Laboratory data

Experiment gives Gd2O2S (ceramic, Pr,Ce-doped) a density of 7.34 g/cm³.
Experiments find that FeAsS (arsenopyrite) has a density of 6.07 g/cm³.
Experiments find that Na has a density of 0.951 g/cm³.
Experiments find that MnBO2(OH) (sussexite) has a density of 3.3 g/cm³.
Experiment gives RbTh2(PO4)3 (Cc, monoclinic) a density of 5.804 g/cm³.
Experiments find that Zr(OH)4 (288 to 298 K) has a density of 3.25 g/cm³.
Experiment gives CS2 a density of 1.554 g/cm³.
Experiment gives CaWO4 (scheelite) a density of 6.01 g/cm³.
Experiments find that Al2O3 (R-3c, corundum, pure low-color sapphire) has a density of 3.98 g/cm³.
Experiment gives Re2O7 (298 K) a density of 6.1 g/cm³.
Experiments find that CsHg(SCN)3 (monoclinic) has a density of 3.38 g/cm³.
Experiments find that Ag (commercial purity, 298 K) has a density of 10.49 g/cm³.
Experiments find that K2Mg2V10O28(H2O)16 (P-1, hummerite, calculated from unit cell) has a density of 2.53 g/cm³.
Experiments find that Na2SO3 (288 to 298 K) has a density of 2.63 g/cm³.
Experiments find that BaYb2S4 (Pnma, CaFe2O4 type) has a density of 5.9 g/cm³.
Experiments find that Sn has a density of 7.29 g/cm³.
Experiments find that Cu (500 K) has a density of 8.844 g/cm³.
Experiments find that TbB6 (cubic, theoretical density from lattice) has a density of 5.37 g/cm³.
Experiments find that KAlSi3O8 (microcline (triclinic, ordered), 293 K) has a density of 2.57 g/cm³.
Experiments find that Cr2O3 (true specific gravity after heating at 1000 C) has a density of 5.05 g/cm³.
Experiment gives SmFe10Mo2 (I4/mmm, ThMn12 type, theoretical density from lattice constants) a density of 8.4387 g/cm³.
Experiment gives Al2SiO5 (kyanite) a density of 3.7 g/cm³.
Experiments find that NaFeBa2Ce2Ti2(Si4O12)2O2(OH)(H2O) (orthojoaquinite-(Ce), orthorhombic, calculated from X-ray cell) has a density of 4.14 g/cm³.
Experiments find that NaKMnSi4O10 (P-1, manaksite, measured specific gravity) has a density of 2.73 g/cm³.